Measured properties

Experiments find that URu2Si2 (approximate, tiny staggered moment below 17.5 K, strongly sample dependent, for U) has an ordered moment of 0.03 μB.

Experiments find that CoCl2 (R-3m, for Co, 4.2 K) has an ordered moment of 3.15 μB.